Laboratory data

formula	elastic constant C66 (measured) [GPa]
Ni0.50Mn0.284Ga0.216 (5M martensite, pseudo-tetragonal)	45
Mn2SiO4 (700 K)	52
RbH2PO4 (I-42d, tetragonal, 293 K)	3.6
PbTiO3	97
AlN	131
CaWO4 (tetragonal, 293 K)	45
Mg (P63/mmc, hcp, 160 K)	18
KH2PO4 (tetragonal (-42m))	6.3
NbO2 (tetragonal, 293 K)	57
CaWO4 (293 K)	45
U (alpha, 293 K)	75
Al2SiO5 (sillimanite)	89
La3Ga5.5Ta0.5O14 (langasite type)	40
Hf (P63/mmc, hcp, contains 4.1 mass% Zr, 73 K)	57
SiO2 (stishovite, 298 K)	302
Zn (298 K)	67